Be (173 K) by measurement -> thermal conductivity 382 W/(m K)
NiO (cubic, 978 K) by measurement -> thermal conductivity 5.02 W/(m K)
Cd (373 K) by measurement -> thermal conductivity 91.877 W/(m K)
Pd (600 K) by measurement -> thermal conductivity 79.6 W/(m K)
BeO (1773 K) by measurement -> thermal conductivity 14.2 W/(m K)
Mo2Ti2AlC3 (ceramic, 99% dense, 1273 K) by measurement -> thermal conductivity 6.05 W/(m K)
SiC (ceramic, density 3.1 g/cm3, 1473 K) by measurement -> thermal conductivity 38.9 W/(m K)
FeSi (293 K) by measurement -> thermal conductivity 14.36 W/(m K)
Ag (highest-purity specimen, 100 K) by measurement -> thermal conductivity 430 W/(m K)
TiC0.61 (approximate value, 293 K) by measurement -> thermal conductivity 6.99 W/(m K)
Pb (473 K) by measurement -> thermal conductivity 31 W/(m K)
SiC (pure, 298 K) by measurement -> thermal conductivity 490 W/(m K)